Values from experiment

Rh2MnGe (Fm-3m, L2_1 Heusler, dilute Sn impurity, for Sn, 0 K) was studied experimentally, and its hyperfine field equals 47 kOe.
Fe (dilute substitutional Xe-131 impurity in Fe, implanted I-131 source, for Xe, 8 K) was studied experimentally, and its hyperfine field equals 1510 kOe.
As measured, Ni1.2Fe1.7Sb0.1O4 (Sb substituted in nickel ferrite; field sign negative, for Sb, 100 K) is found to have a hyperfine field of 311 kOe.
As measured, Mn0.98Cu0.02Sb (Mn nuclei in domain walls, for Mn, 300 K) is found to have a hyperfine field of 215.38 kOe.
Sr2FeMoO6 (polycrystal, tetragonal double perovskite, third component, partly disordered, annealed 1100 C, for Fe, 10 K) was studied experimentally, and its hyperfine field equals 520 kOe.
Fe (dilute implanted impurity with one nearest-neighbour vacancy (131I source), for Xe) was studied experimentally, and its hyperfine field equals 1130 kOe.
As measured, PtMnSb (F-43m, C1b, Sb site, positive sign, for Sb, 77 K) is found to have a hyperfine field of 220 kOe.
La0.3Sr0.7FeO3 (perovskite, Fe5+ site, for Fe, 4.2 K) was studied experimentally, and its hyperfine field equals 269 kOe.
As measured, MnFe2O4 (spinel, B site, for Fe, 298 K) is found to have a hyperfine field of 430 kOe.
TlBa2YCu2O7 (Cu site in CuO2 plane, antiferromagnetic phase, low temperature, for Cu) was studied experimentally, and its hyperfine field equals 86.2 kOe.
Fe3O4 (powder, A site, ferrimagnetic phase in used catalyst, for Fe, 295 K) was studied experimentally, and its hyperfine field equals 477 kOe.
As measured, Ni0.9941Co0.0059 (powder, Co site, dilute Co in Ni, for Co, 298 K) is found to have a hyperfine field of 111 kOe.
ScFe2 (P63/mmc, C14 Laves (MgZn2 type), single six-line fit, average over Fe sites, for Fe, 298 K) was studied experimentally, and its hyperfine field equals 188 kOe.
Fe2O3 (R-3c, powder, hematite, natural ore component, for Fe, 298 K) was studied experimentally, and its hyperfine field equals 512 kOe.
As measured, Fe79P14B7 (amorphous, average over field distribution, for Fe, 300 K) is found to have a hyperfine field of 247 kOe.
La0.5Sr0.5FeO3 (perovskite, mixed-valence site, isomer shift 0.00 mm/s, for Fe, 4.2 K) was studied experimentally, and its hyperfine field equals 262 kOe.
Co (cubic, 197Au impurity in host, for Au) was studied experimentally, and its hyperfine field equals 980 kOe.
EuTe (approximate, single field assigned to broad line, for Te, 4.2 K) was studied experimentally, and its hyperfine field equals 73 kOe.
NiMn (P4/mmm, CuAu type, long-range order parameter 0.9, for Mn, 0 K) was studied experimentally, and its hyperfine field equals 235 kOe.
As measured, Pd2MnSb (Fm-3m, L2_1, for Sb, 100 K) is found to have a hyperfine field of 585 kOe.
Rh2MnGe (Fm-3m, L2_1 Heusler, dilute Ru impurity at Rh site, for Ru, 77 K) was studied experimentally, and its hyperfine field equals 195 kOe.
As measured, Mn2CoSn (polycrystal, B2, third peak of distribution, disordered alloy, for Sn, 50 K) is found to have a hyperfine field of 260 kOe.
FeSn2 (approximate, for Sn, 295 K) was studied experimentally, and its hyperfine field equals 25 kOe.
CrCl3 (internal field, antiferromagnetic state, near 0 K, for Cr) was studied experimentally, and its hyperfine field equals 260 kOe.